Reported measurements

Researchers measured La11Ni4Ge6 (La11Ni4Ge6 type) and found that its unit cell is a = 18.637 Å, b = 4.384 Å, c = 14.191 Å.
Researchers measured Al72.5Ni13.5Co14 (decagonal quasicrystal, type I superstructure, rounded period along tenfold axis, along c) and found that its unit cell is c = 8 Å.
Researchers measured CdSe (cubic, 300 K) and found that its unit cell is a = 6.05 Å.
When VCl3 is measured, the unit cell is a = 6.01 Å, c = 17.34 Å.